Experimental results

Task: give the experimental result for Mn2(OH)3Cl (P-3m1, α (CdI2 type, C6), metastable, disordered, variable OH/Cl composition).
Answer: unit cell a = 3.37 Å, c = 5.55 Å

Q: What unit cell has been measured for BaCO3 (rhombohedral, 1103 to 1123 K)?
A: a = 5.21 Å, c = 10.55 Å.

Q: What unit cell has been measured for ZnSe (P63mc, wurtzite, 300 K)?
A: a = 4 Å, c = 6.54 Å.

Task: give the experimental result for CsMn(SO4)2(H2O)12 (Pa-3, β-alum).
Answer: unit cell a = 12.43 Å

Task: give the experimental result for SmO (Fm-3m, rock salt, phase prepared at high pressure).
Answer: unit cell a = 4.94 Å

Task: give the experimental result for LiZnAs (filled zincblende).
Answer: unit cell a = 5.92 Å

Q: What unit cell has been measured for KZn4Ga5S12 (hexagonal axes, rhombohedral)?
A: a = 13.39 Å, c = 9.1 Å.

Q: What unit cell has been measured for LiAlSi2O6 (spodumene)?
A: a = 9.47 Å, b = 8.39 Å, c = 5.22 Å.

Task: give the experimental result for Ca5(PO4)3F (P63/m, fluorapatite, natural sedimentary apatite, near-fluorapatite composition).
Answer: unit cell a = 9.37 Å

Q: What unit cell has been measured for YBa2Cu2.94Ni0.06O7.00 (orthorhombic 1-2-3)?
A: a = 3.82 Å, b = 3.89 Å, c = 11.67 Å.

Q: What unit cell has been measured for Cu2HgI4 (F-43m, cubic B3, high-temperature form, above 70 C)?
A: a = 6.12 Å.

Task: give the experimental result for Tl2Mo6Te6 (P63/m).
Answer: unit cell c = 4.59 Å

Q: What unit cell has been measured for FeSb2 (marcasite)?
A: a = 5.81 Å, b = 6.49 Å, c = 3.19 Å.

Task: give the experimental result for NH4H2AsO4 (298 K).
Answer: unit cell a = 7.69 Å

Task: give the experimental result for RhBi2 (arsenopyrite, 298 K).
Answer: unit cell c = 6.96 Å

Task: give the experimental result for Co2Al5 (P63/mmc, Co2Al5 type, hP28).
Answer: unit cell a = 7.67 Å, c = 7.61 Å

Task: give the experimental result for Pd (Fm-3m, fcc).
Answer: unit cell a = 3.91 Å

Task: give the experimental result for SmCoGa (TiNiSi type).
Answer: unit cell a = 7.25 Å, b = 4.49 Å, c = 6.87 Å

Task: give the experimental result for Cs12In4P8 (triclinic).
Answer: unit cell a = 9.66 Å, b = 12.88 Å, c = 15.84 Å

Task: give the experimental result for FeSi (cubic).
Answer: unit cell a = 4.49 Å

Task: give the experimental result for Na12Al12Si12O48(H2O)27 (powder, zeolite A).
Answer: unit cell a = 12.32 Å

Q: What unit cell has been measured for Cs1.1Sn0.9Bi9.3Se15 (monoclinic)?
A: a = 27.29 Å, b = 4.12 Å, c = 14 Å.

Q: What unit cell has been measured for Gd(Rh0.85Ru0.15)4B4 (I41/acd, LuRu4B4 type)?
A: a = 7.5 Å, c = 14.92 Å.

Task: give the experimental result for Tl2Ba2Ca2Cu3O10 (Tl-2223, nominal formula, Tl:Ba:Ca:Cu = 0.203:0.267:0.332:0.411).
Answer: unit cell a = 3.85 Å, c = 35.68 Å

Q: What unit cell has been measured for MnSi (P213, cubic B20)?
A: a = 4.6 Å.

Q: What unit cell has been measured for NiGe (B31)?
A: a = 5.38 Å, b = 3.43 Å, c = 5.81 Å.

Task: give the experimental result for Bi2Te3.
Answer: unit cell c = 30.44 Å

Q: What unit cell has been measured for CoSn (P6/mmm, CoSn type (B35))?
A: a = 5.28 Å, c = 4.26 Å.

Q: What unit cell has been measured for Mg3Si2O5(OH)4 (clinochrysotile 2Mcl)?
A: a = 5.31 Å, b = 9.12 Å, c = 14.64 Å.

Q: What unit cell has been measured for CsMnF4 (P4/nmm, TlAlF4-derived layer structure)?
A: a = 7.94 Å, c = 6.34 Å.

Q: What unit cell has been measured for Cr0.8Nb0.07S (hexagonal Cr1-xS type, inclusion in steel, microprobe composition)?
A: a = 3.48 Å, c = 5.87 Å.

Q: What unit cell has been measured for K2U7O22 (orthorhombic)?
A: a = 6.95 Å, b = 19.53 Å, c = 7.21 Å.